Values from experiment

Experiments find that Gd (approximate value) has a Debye temperature of 170 K.

Experiments find that Hg (solid, limit as T approaches 0 K) has a Debye temperature of 72 K.

Experiment gives Sm3Ga5O12 (Ia-3d, garnet, elastic) a Debye temperature of 512 K.

Experiments find that Ne (solid, from T^3 range at low temperature, calorimetric) has a Debye temperature of 75 K.

Experiments find that LaB6 (overall value for both sublattices, diffraction) has a Debye temperature of 491 K.

Experiment gives Be (Debye fit where cv is half the Dulong-Petit value, calorimetric) a Debye temperature of 1000 K.

Experiment gives Tl (hexagonal) a Debye temperature of 96 K.

Experiments find that TlCl has a Debye temperature of 125 K.

Experiment gives NaCl a Debye temperature of 297 K.

Experiment gives Te (hexagonal, from specific heat between θ/2 and θ, calorimetric) a Debye temperature of 180 K.

Experiments find that Pd (at T about half the Debye temperature, calorimetric) has a Debye temperature of 275 K.

Experiments find that Ne (solid, Debye fit where cv is half the Dulong-Petit value, calorimetric) has a Debye temperature of 63 K.

Experiment gives Yb (low-temperature limit, approximate) a Debye temperature of 120 K.

Experiment gives Cu (fcc, 298 K) a Debye temperature of 310 K.

Experiments find that Ag (from Bloch-Grüneisen function, resistivity) has a Debye temperature of 200 K.

Experiment gives Ta (Im-3m, bcc) a Debye temperature of 240 K.